Experimental results

compound, source, vacancy formation energy [eV]
Rb, experimental, 0.3
"Ag (Fm-3m, fcc)", experimental, 1.1
Pd (fcc), experimental, 1.9
W (bcc), experimental, 4
"Zn (hcp, monovacancy)", experimental, 0.53
"Co (Fm-3m, polycrystal, fcc, inferred from quenched-in internal friction, attribution to single vacancies uncertain, 833 to 1333 K)", experimental, 1.2